Q: What standard entropy has been measured for HfO2 (monoclinic, 298 K)?
A: 59.4 J/(mol K).

Q: What standard entropy has been measured for Ca2SiO4 (298 K)?
A: 120.6 J/(mol K).

Q: What standard entropy has been measured for ZnCO3 (smithsonite, 298.15 K)?
A: 81.2 J/(mol K).

Q: What standard entropy has been measured for P (red, 298.15 K)?
A: 22.8 J/(mol K).

Q: What standard entropy has been measured for Bi (R-3m, A7, 298 K)?
A: 56.76 J/(mol K).

Task: give the experimental result for Se (α-Se, 298 K).
Answer: standard entropy 41.966 J/(mol K)

Task: give the experimental result for TlIO3 (298 K).
Answer: standard entropy 177 J/(mol K)

Task: give the experimental result for Bi (298 K).
Answer: standard entropy 56.735 J/(mol K)

Q: What standard entropy has been measured for B4C (298 K)?
A: 27.07 J/(mol K).

Task: give the experimental result for Au (fcc, 298 K).
Answer: standard entropy 47.5 J/(mol K)

Q: What standard entropy has been measured for SrCl2(H2O)2?
A: 218 J/(mol K).

Task: give the experimental result for Ca (298 K).
Answer: standard entropy 42.9 J/(mol K)

Task: give the experimental result for MnO2 (pyrolusite, 298 K).
Answer: standard entropy 52.8 J/(mol K)

Task: give the experimental result for KH2AsO4 (298 K).
Answer: standard entropy 155 J/(mol K)

Task: give the experimental result for CoI2 (trigonal).
Answer: standard entropy 159 J/(mol K)

Q: What standard entropy has been measured for VSi2 (hexagonal, 298 K)?
A: 59 J/(mol K).

Task: give the experimental result for Li2ZrO3 (298 K).
Answer: standard entropy 91.6 J/(mol K)

Q: What standard entropy has been measured for TcF6 (cubic, 298 K)?
A: 253.52 J/(mol K).

Q: What standard entropy has been measured for As2O3 (298 K)?
A: 107 J/(mol K).

Q: What standard entropy has been measured for TiO2 (P42/mnm, rutile, 298.15 K)?
A: 50.63 J/(mol K).

Q: What standard entropy has been measured for Ca2P2O7 (298 K)?
A: 189.4 J/(mol K).

Task: give the experimental result for AgCN.
Answer: standard entropy 107.25 J/(mol K)

Task: give the experimental result for LiBH4 (orthorhombic).
Answer: standard entropy 76 J/(mol K)

Q: What standard entropy has been measured for Na2S (298 K)?
A: 94.1 J/(mol K).

Task: give the experimental result for SiO2 (low cristobalite, 298 K).
Answer: standard entropy 43.43 J/(mol K)

Task: give the experimental result for NbF5 (monoclinic, 298 K).
Answer: standard entropy 160 J/(mol K)

Q: What standard entropy has been measured for Na2Al2Si3O10(H2O)2 (natrolite, 298 K)?
A: 360 J/(mol K).

Q: What standard entropy has been measured for Sm2O3 (298 K)?
A: 151 J/(mol K).

Task: give the experimental result for Mg (P63/mmc, hcp, 298 K).
Answer: standard entropy 32.2 J/(mol K)

Task: give the experimental result for KMg3(AlSi3O10)(OH)2 (phlogopite, 298.15 K).
Answer: standard entropy 318.4 J/(mol K)

Q: What standard entropy has been measured for MgO (coarse-crystalline, 298 K)?
A: 26.94 J/(mol K).

Task: give the experimental result for PbI2 (trigonal, 298 K).
Answer: standard entropy 174.8 J/(mol K)